Values from experiment

| formula | elastic constant C12 [GPa], experimental |
|---|---|
| AlN (P63mc, wurtzite) | 148 |
| C (Fd-3m, diamond, isotopically enriched, 99.2% 13C) | 125 |
| Pd (280 K) | 175 |
| Si (Fd-3m, diamond, p-type, 410 ohm cm, 298 K) | 64 |
| CdS (P63mc, wurtzite, adiabatic, 300 K) | 52 |
| C (Fd-3m, diamond) | 130 |
| CaWO4 (I41/a, scheelite, 298 K) | 61 |
| KI (extrapolated to 0 K, 0 K) | 2.2 |
| GaN (P63mc, film, wurtzite, on sapphire) | 135 |
| Na (Im-3m, A2, adiabatic, 78 K) | 7.1 |
| H2O (ice, hexagonal, 268 K) | 7.1 |
| KAl3Si3O10(OH)2 (muscovite, 298 K) | 48 |